{"formula": "TiB2 (film, typical PVD coating)", "source": "measured", "Vickers hardness [kgf/mm²]": 4000}
{"formula": "Pt0.9289Cr0.0711 (polycrystal, solution treated and water quenched)", "source": "measured", "Vickers hardness [kgf/mm²]": 113}